Experimental results

Task: give the experimental result for YbFe6Ge6 (P6/mmm, YCo6Ge6 type, 170Yb, quoted as eQVzz, for Yb, 5 K).
Answer: quadrupole splitting 9.58 mm/s

Task: give the experimental result for FeTe2 (Pnnm, marcasite, for Fe).
Answer: quadrupole splitting 0.502 mm/s

Task: give the experimental result for FeN0.111 (Fm-3m, austenite, Fe with two nearest N and N in second shell (ordered-model fit), for Fe).
Answer: quadrupole splitting 0.95 mm/s

Task: give the experimental result for KFe3AlSi3O10(OH)2 (annite, Fe2+ at M1 site, natural sample with some Fe3+, for Fe, 298 K).
Answer: quadrupole splitting 1.9 mm/s

Task: give the experimental result for FeTe2 (Pnnm, powder, marcasite, for Fe, 293 K).
Answer: quadrupole splitting 0.52 mm/s

Q: What quadrupole splitting has been measured for SrFe12O19 (M-type hexaferrite, 2b trigonal bipyramidal site, for Fe, 298 K)?
A: 2.5 mm/s.

Q: What quadrupole splitting has been measured for CaLaBa(Cu0.95Fe0.05)3O7 (P4/mmm, polycrystal, tetragonal, species A, Cu(1) square planar chain site, aged 12 years, for Fe, 298 K)?
A: 1.73 mm/s.

Q: What quadrupole splitting has been measured for AuF3 (liquid helium temperature, for Au)?
A: 2.74 mm/s.

Task: give the experimental result for KFeF4 (crystalline, for Fe).
Answer: quadrupole splitting 1.46 mm/s

Q: What quadrupole splitting has been measured for FeHf2 (Fd-3m, Ti2Ni type, for Fe, 298 K)?
A: 0.47 mm/s.

Task: give the experimental result for Na1.8Ca0.1Fe4.6Mg0.3Si8O22(OH)2 (amphibole, octahedral Fe2+, area fraction 0.19, for Fe, 298 K).
Answer: quadrupole splitting 2.36 mm/s

Task: give the experimental result for Ge0.25Te0.75 (amorphous, film, mean value, as-sputtered, for Te).
Answer: quadrupole splitting 8.42 mm/s